Q: What heat capacity has been measured for Cr (Im-3m, bcc, 293 K)?
A: 23.91 J/(mol K).

Task: give the experimental result for BAs (F-43m, zincblende, 300 K).
Answer: heat capacity 34 J/(mol K)

Q: What heat capacity has been measured for Mg3Si2O5(OH)4 (chrysotile, asbestos fibre)?
A: 308 J/(mol K).

Q: What heat capacity has been measured for KF (298 K)?
A: 49.1 J/(mol K).